[measured] ZnO (for Zn, 1173 to 1298 K): Frenkel pair formation energy = 2.8 eV
[measured] AgCl (approximate, for Ag): Frenkel pair formation energy = 1.4 eV
[measured] AgBr (Fm-3m, rock salt, for Ag): Frenkel pair formation energy = 1.1 eV